Reported measurements

Measurements on Dy2Zr2O7 (Fm-3m, ceramic, fluorite, 1273 K) yield a linear thermal expansion coefficient of 10.8 10⁻⁶/K.

By experiment, one obtains for Al6Si2O13 (mullite, orthorhombic, along c) a linear thermal expansion coefficient of 5.8 10⁻⁶/K.

By experiment, one obtains for SiO2 (polycrystal, α-quartz, quasi-isotropic average) a linear thermal expansion coefficient of 12 10⁻⁶/K.

Measurements on Cu6Sn5 (NiAs type) yield a linear thermal expansion coefficient of 16.3 10⁻⁶/K.